Laboratory data

Task: give the experimental result for BaSO4 (barite, specific gravity).
Answer: density 4.5 g/cm³

Task: give the experimental result for Ti (polycrystal, commercially pure, as-cast).
Answer: density 4.5 g/cm³

Task: give the experimental result for TiO2 (Pbca, brookite).
Answer: density 4.1 g/cm³

Q: What density has been measured for B10H14 (293 K)?
A: 0.94 g/cm³.

Task: give the experimental result for Rh (293 K).
Answer: density 12 g/cm³

Q: What density has been measured for Cu3LuS3 (P-3, trigonal)?
A: 6.4 g/cm³.

Q: What density has been measured for BN (hexagonal (layered), theoretical density from lattice)?
A: 2.3 g/cm³.

Q: What density has been measured for (SbO)2SO4 (listed as specific gravity)?
A: 4.9 g/cm³.

Q: What density has been measured for RbCN?
A: 2.3 g/cm³.

Q: What density has been measured for PuB4?
A: 9.4 g/cm³.

Task: give the experimental result for Ca2Cu2Si3O8(OH)4 (P21/m, kinoite).
Answer: density 3.2 g/cm³

Q: What density has been measured for W (fiber)?
A: 19 g/cm³.